Sn by measurement -> resistivity 12.3 μΩ cm
Au0.99Al0.01 (1 at.% impurity dissolved in Au) by measurement -> resistivity 4 μΩ cm
Zn (metallurgical (not electrodeposited)) by measurement -> resistivity 6.2 μΩ cm
Pm (polycrystal, 373 K) by measurement -> resistivity 64 μΩ cm
Cr (electrical conductivity) by measurement -> resistivity 12.9 μΩ cm
Os (293 K) by measurement -> resistivity 9.5 μΩ cm
V8C7 (approximate, disordered, above transition, 1423 K) by measurement -> resistivity 135 μΩ cm
Au0.982Pd0.018 (99 wt% Au, 273 K) by measurement -> resistivity 2.69 μΩ cm
Be (298 K) by measurement -> resistivity 3.85 μΩ cm
Cr (polycrystal, sintered at 1400 C in hydrogen, 6.95 g/cm3, 323 K) by measurement -> resistivity 15.3 μΩ cm
Pt (electrical conductivity, 298 K) by measurement -> resistivity 9.8 μΩ cm
Al0.9448Mg0.0552 (293 K) by measurement -> resistivity 5.28 μΩ cm